Laboratory data

[experimental] PuO2F2 (R-3m, calculated from X-ray cell): density = 6.5 g/cm³
[experimental] I (288 to 293 K): density = 4.942 g/cm³
[experimental] GeO2 (P42/mnm, rutile, 298 K): density = 6.239 g/cm³
[experimental] HfS2: density = 6 g/cm³
[experimental] HfB2 (hexagonal, theoretical density): density = 11.19 g/cm³
[experimental] Si3N4 (amorphous, film): density = 2.8 g/cm³
[experimental] Ni9BiSbS8 (P4/mmm, hauchecornite): density = 6.58 g/cm³
[experimental] PbF2 (291 K): density = 7.763 g/cm³
[experimental] CaMg(CO3)2 (dolomite): density = 2.9 g/cm³
[experimental] Na2H2P2O6(H2O)6 (monoclinic): density = 1.849 g/cm³
[experimental] Al (Fm-3m, fcc, 99.996% purity, 293 K): density = 2.698 g/cm³
[experimental] CrO2: density = 4.89 g/cm³